formula & method & Schottky barrier for holes [eV] \\
\hline
SiC (P63mc, (0001) face, 6H, p-type, ex-situ cleaned, with Au) & experiment & 1.4 \\
Si (approximate value, p-type, with Sm) & experiment & 0.85 \\
Si ((111) face, epitaxial, 7-fold type B interface, with NiSi2) & experiment & 0.33 \\
GaN (p-type, ion sputtered and annealed, with Mg) & experiment & 1.92 \\
SiC (P63mc, 6H, p-type, with Mo, 300 K) & experiment & 1.6 \\
GaAs (p-type, with Fe) & experiment & 0.6 \\
C (Fd-3m, (001) face, diamond, clean surface prepared by UHV annealing, with Al) & experiment & 1.05 \\
GaN (p-type, ion sputtered and annealed, with Ti) & experiment & 1.83 \\
Si (epitaxial CoSi2 film, with CoSi2, 100 K) & experiment & 0.447 \\
Ge (film, sulfur-segregated interface, approximate, with NiGe, 298 K) & experiment & 0.49 \\
Si (p-type Si, with NiSi2) & experiment & 0.43 \\
GaAs (p-type, typical value, with Al) & experiment & 0.5 \\
SiC (P63mc, 4H, p-type, before anneal, with Ti) & experiment & 2.07 \\
ZnSe (with Au) & experiment & 1.25 \\
Si ((111) face, p-type, with PtSi) & experiment & 0.22 \\
GaP (interface Fermi level relative to valence band maximum, with Au) & experiment & 0.94 \\
Si ((100) face, p-type Si, with YSi1.7) & experiment & 0.75 \\
Si (p-type, with Au) & experiment & 0.35 \\
Si (with Ag, 300 K) & experiment & 0.53 \\
AlSb ((110) face, p-type, atomically clean surface, with Au, 300 K) & experiment & 0.55 \\
InP (with Au) & experiment & 0.85 \\
Si (p-type, etched surface, with Au) & experiment & 0.35 \\
Si (with ErSi1.7) & experiment & 0.85 \\
GaAs ((110) face, p-type, chemically etched surface, with Mg, 300 K) & experiment & 0.72 \\
Si (p-type, with Er) & experiment & 0.68 \\
C (Fd-3m, (001) face, diamond, hydrogen-terminated surface, with Pb) & experiment & 0.8 \\
Ge (interface Fermi level relative to valence-band maximum, with Al) & experiment & 0.18 \\
Si (p-type, with Pd2Si) & experiment & 0.34 \\
Si (p-type, approximate, with Ti, 300 K) & experiment & 0.61 \\
SiC (P63mc, 4H, graphite multilayer contact, solid state graphitization, with C) & experiment & 2.7 \\
Si (p-type Si, with Cr) & experiment & 0.5 \\
InP ((100) face, p-type, in air, with Pt) & experiment & 0.72 \\